Laboratory data

As measured, GaP (F-43m, at 633 nm, zincblende, r41) is found to have a Pockels coefficient of 1 pm/V. Sr0.61Ba0.39Nb2O6 (effective rc) was studied experimentally, and its Pockels coefficient equals 205 pm/V. K2S2O6 (trigonal, r11) was studied experimentally, and its Pockels coefficient equals 0.26 pm/V. As measured, BaTiO3 (tetragonal, effective rc, unclamped) is found to have a Pockels coefficient of 108 pm/V. ZnGeP2 (I-42d, at 3390 nm, chalcopyrite, r63, clamped) was studied experimentally, and its Pockels coefficient equals -0.8 pm/V. KH2PO4 (-42m, r63, clamped (high frequency)) was studied experimentally, and its Pockels coefficient equals 8.15 pm/V. As measured, KNbO3 (orthorhombic, r23) is found to have a Pockels coefficient of 7.1 pm/V. (PbMg0.3333Nb0.6667O3)0.67(PbTiO3)0.33 (effective coefficient r_c, poled along <111>, 298 K) was studied experimentally, and its Pockels coefficient equals 109 pm/V. As measured, AgGaS2 (tetragonal, r63, unclamped) is found to have a Pockels coefficient of 3 pm/V. SiO2 (at 589 nm, quartz, r41) was studied experimentally, and its Pockels coefficient equals 0.2 pm/V. As measured, Ba2NaNb5O15 (r33, clamped) is found to have a Pockels coefficient of 29 pm/V. As measured, ZnS (r41, 298 K) is found to have a Pockels coefficient of 2 pm/V. As measured, NH4H2PO4 (r63, clamped, 298 K) is found to have a Pockels coefficient of 4.5 pm/V. As measured, CdS (at 633 nm, hexagonal, r_c = r33 - (n1/n3)^3 r13, unclamped, above low-frequency space-charge relaxation) is found to have a Pockels coefficient of 5 pm/V. As measured, BaTiO3 (P4mm, tetragonal perovskite, r51, unclamped) is found to have a Pockels coefficient of 1640 pm/V. As measured, LiNbO3 (point group 3m, r22, unclamped) is found to have a Pockels coefficient of 6.7 pm/V.